Laboratory data

compound & method & work function [eV] \\
\hline
Hg (polycrystal, solid, 173 K) & experiment & 4.46 \\
Ni (Richardson constant b) & experiment & 5.0239 \\